Laboratory data

composition, source, piezoelectric coefficient e11 [C/m²]
SiO2 (α-quartz), measured, 0.1711
La3Ga5.5Nb0.5O14 (langasite type), measured, -0.452
"SiO2 (quartz, x-cut, thickness mode)", measured, 0.17